Values from experiment

## Si (rounded to two digits, 298 K)
Lab-measured results
electron affinity: 4 eV

## C (diamond, oxygen-terminated surface)
Lab-measured results
electron affinity: 1.7 eV

## CuI
Lab-measured results
electron affinity: 2.1 eV

## SiO2 (film)
Lab-measured results
electron affinity: 0.95 eV

## Na2KSb (film, p-type photocathode layer)
Lab-measured results
electron affinity: 1 eV

## Al2O3 (amorphous)
Lab-measured results
electron affinity: 3 eV

## ZnO (hole-blocking layer, quoted as LUMO level)
Lab-measured results
electron affinity: 4.3 eV

## MnO2 (β, pyrolytic, high vacuum after heat treatment)
Lab-measured results
electron affinity: 5.3 eV

## Cs3Bi
Lab-measured results
electron affinity: 1.3 eV

## C (monolayer, graphene)
Lab-measured results
electron affinity: 4.6 eV

## CdTe (cubic)
Lab-measured results
electron affinity: 4.4 eV

## ZrO2
Lab-measured results
electron affinity: 2.5 eV

## GaAs (F-43m, (110) face, zinc blende, cleaved in UHV)
Lab-measured results
electron affinity: 4 eV

## GaP
Lab-measured results
electron affinity: 3.8 eV

## HfO2 (film, from UPS ionisation energy minus optical gap including band tails)
Lab-measured results
electron affinity: 1.9 eV

## NaCl (rock salt, from lowering of Na work function at Na colloids in NaCl)
Lab-measured results
electron affinity: 0.5 eV

## ZnGeP2
Lab-measured results
electron affinity: 3.5 eV

## Zn2SnO4
Lab-measured results
electron affinity: 4.3 eV

## ZnTe (cubic)
Lab-measured results
electron affinity: 3.5 eV